Laboratory data

Experiments find that EuO (for Eu) has an effective paramagnetic moment of 7.3 μB.

Experiments find that Nd2(SO4)3(H2O)8 (from room-temperature susceptibility, Curie law without Weiss constant, for Nd, 298 K) has an effective paramagnetic moment of 3.62 μB.

Experiment gives TiOBr (FeOCl type, from susceptibility at 298 K, not Curie-Weiss fit, for Ti, 298 K) an effective paramagnetic moment of 1.04 μB.

Experiment gives FeAs1.94Se0.06 (per Fe(III) ion only, for Fe) an effective paramagnetic moment of 1.9 μB.

Experiments find that PdF2 (P42/mnm, rutile, for Pd, 298 K) has an effective paramagnetic moment of 1.88 μB.

Experiment gives Cs4U(NCS)8 (effective moment at 300 K, falls on cooling, for U, 300 K) an effective paramagnetic moment of 2.9 μB.

Experiment gives UAs (Fm-3m, NaCl type, for U) an effective paramagnetic moment of 3.54 μB.

Experiments find that CoCl2 (for Co) has an effective paramagnetic moment of 5.03 μB.

Experiment gives Ni0.0334Mg0.9666O (powder, rock-salt, high-surface-area powder outgassed at 800 C, temperature-independent term subtracted, for Ni, 77 to 373 K) an effective paramagnetic moment of 3.59 μB.

Experiments find that DyPt2Al3 (Cmmm, YPt2Al3 type, for Dy) has an effective paramagnetic moment of 10.67 μB.

Experiment gives Dy2Ir2O7 (for Dy, 20 to 60 K) an effective paramagnetic moment of 10.27 μB.

Experiment gives K2VF6 (for V, 293 K) an effective paramagnetic moment of 1.73 μB.

Experiment gives Mn2Sb2O7 (pyrochlore, for Mn) an effective paramagnetic moment of 5.76 μB.

Experiment gives Fe (for Fe) an effective paramagnetic moment of 3.13 μB.

Experiments find that NpO2CO3(H2O) (for Np) has an effective paramagnetic moment of 2.29 μB.

Experiment gives MnTe2 (Pa-3, cubic, for Mn) an effective paramagnetic moment of 6.22 μB.